As measured, MnPt (P4/mmm, tetragonal, for Mn, 290 K) is found to have an ordered moment of 4.3 μB. UO2 (Fm-3m, fluorite, for U, 0 K) was studied experimentally, and its ordered moment equals 1.8 μB. NiBr2 (R-3m, CdCl2 type, for Ni) was studied experimentally, and its ordered moment equals 2 μB. MnSb (induced, antiparallel to Mn moment, for Sb) was studied experimentally, and its ordered moment equals 0.3 μB. As measured, URhGe (for U) is found to have an ordered moment of 0.5 μB. Nd2Fe14BH4 (P42/mnm, 4c site, for Fe, 300 K) was studied experimentally, and its ordered moment equals 2.7 μB. Nd0.5Sr0.5MnO3 (Mn4+ site, charge-ordered state, for Mn) was studied experimentally, and its ordered moment equals 2.8 μB. As measured, MnNi (P4/mmm, tetragonal, for Mn, 0 K) is found to have an ordered moment of 4 μB. As measured, MnBi (P63/mmc, NiAs type, measurement temperature not clearly stated, for Mn) is found to have an ordered moment of 4.5 μB. As measured, Ni3Mn (Pm-3m, Cu3Au type, ordered, for Ni, 298 K) is found to have an ordered moment of 0.3 μB. As measured, CeZn2 (Imma, orthorhombic, for Ce, 4.2 K) is found to have an ordered moment of 1.6 μB. As measured, UNiAl (for U) is found to have an ordered moment of 0.8 μB. SrHo2O4 (powder, CaFe2O4 type, only one of two inequivalent Ho sites; other site at most 0.2 muB, for Ho, along c, 0.045 K) was studied experimentally, and its ordered moment equals 5 μB. Fe3Si (Mn3Si type, one of two inequivalent Fe sites, for Fe) was studied experimentally, and its ordered moment equals 2.4 μB. As measured, RbMnBr3 (P63/mmc, CsNiCl3 type, extrapolated to 0 K, for Mn) is found to have an ordered moment of 3.6 μB. Pd3Fe (disordered, for Fe) was studied experimentally, and its ordered moment equals 3 μB.